[measured] TbB12: Seebeck coefficient = -4.5 μV/K
[measured] Tl2Ba2Ca0.75Y0.25Cu1.88Co0.12O8 (ceramic, Tl-2212, nominal cations, 300 K): Seebeck coefficient = 53 μV/K
[measured] Ti6O (1400 K): Seebeck coefficient = -5.5 μV/K
[measured] Bi2Te3 (polycrystal, 5.5e+19 carriers per cm³, p-type, 47.2 wt% Te, 293 K): Seebeck coefficient = 113 μV/K